Values from experiment

Q: What grain-boundary energy has been measured for Al (general grain boundary, not twin)?
A: 0.325 J/m².

Task: give the experimental result for Al (fcc, coherent twin boundary, 723 K).
Answer: grain-boundary energy 0.075 J/m²

Q: What grain-boundary energy has been measured for Ni (polycrystal, nonspecial (random) boundaries)?
A: 0.84 J/m².

Task: give the experimental result for Fe (grain boundary).
Answer: grain-boundary energy 0.78 J/m²

Q: What grain-boundary energy has been measured for Cu (fcc, twin boundary)?
A: 0.024 J/m².

Q: What grain-boundary energy has been measured for Pt (grain boundary, generally at elevated temperature)?
A: 1 J/m².

Task: give the experimental result for Cu0.84Al0.16 (fcc, coherent twin boundary, 1073 K).
Answer: grain-boundary energy 0.01 J/m²

Q: What grain-boundary energy has been measured for Sn (high-angle boundary, from groove-angle ratio and measured surface energy, 486 K)?
A: 0.16 J/m².

Q: What grain-boundary energy has been measured for Ag (polycrystal, average high-angle boundary, free energy, 1223 K)?
A: 0.375 J/m².

Task: give the experimental result for Ni (fcc, twin boundary on (111)).
Answer: grain-boundary energy 0.043 J/m²

Task: give the experimental result for Ag (incoherent twin boundary).
Answer: grain-boundary energy 0.126 J/m²

Task: give the experimental result for Al (grain boundary).
Answer: grain-boundary energy 0.32 J/m²

Q: What grain-boundary energy has been measured for Ni (fcc, coherent twin boundary)?
A: 0.043 J/m².

Q: What grain-boundary energy has been measured for Al2O3 (approximate)?
A: 0.4 J/m².

Task: give the experimental result for Fe (γ, high-angle boundary, from groove-angle ratio and measured surface energy, 1373 K).
Answer: grain-boundary energy 0.78 J/m²

Q: What grain-boundary energy has been measured for Fe?
A: 0.795 J/m².